Values from experiment

formula	linear thermal expansion coefficient (measured) [10⁻⁶/K]
NH4Al(SO4)2(H2O)12 (293 to 323 K)	9.5
InSb (300 K)	5.4
CaCO3 (along c, 298 to 873 K)	25
Ni (473 K)	13.9
CoFe2O4 (spinel, mean value)	12.1
Pb (99.9% chemical lead)	29.3
CaAl4O7 (473 K)	1.4
Ag3SbS3 (pyrargyrite, in the basal plane, 298 K)	20.6
GaPO4 (GaPO-34, CHA-type, along c, 260 to 460 K)	-20.3
Al2O3 (ceramic, 99.5% pure substrate, density 3.85 g/cm3, 298 to 973 K)	7.3
PbTh(VO4)2 (β, zircon type, tetragonal, along c, 298 K)	2.4
Zr (773 K)	8.3
ZnS (cubic, 200 K)	5.17
CaCO3 (aragonite, second principal axis)	17.2
Cu (298 to 573 K)	17.7
C (Fd-3m, diamond, averaged value)	1.18
Al (99.50 wt% electrical conductor grade)	23.8
Lu2Si2O7 (thortveitite, type C, Ce-doped, along a)	6.3
K	80
Si (high purity, 600 K)	3.842
SiO2 (quartz, average coefficient, in the basal plane)	14
Al2O3 (R-3c, sapphire)	7.5
AgI (hexagonal, in the basal plane)	0.6
Th	11.15